Reported measurements

Q: What Debye temperature has been measured for Cd (from specific heat at higher temperatures, calorimetric)?
A: 160 K.